Measured properties

Experiments find that Sc (hexagonal) has a thermal conductivity of 16 W/(m K).

Experiment gives Y2.85Yb0.15Al5O12 (Ia-3d, cubic, 5% Yb-doped) a thermal conductivity of 6.8 W/(m K).

Experiments find that Cu (Fm-3m, polycrystal, fcc, tough-pitch copper, 99.95% Cu, 273 to 373 K) has a thermal conductivity of 399 W/(m K).

Experiments find that LaNb3O9 (A-site deficient perovskite, 500 K) has a thermal conductivity of 2 W/(m K).